Laboratory data

Researchers measured ScAs (Fm-3m, NaCl type, 298 K) and found that its unit cell is a = 5.464 Å.
Researchers measured Fe2O3 (hematite) and found that its unit cell is a = 5.038 Å, c = 13.772 Å.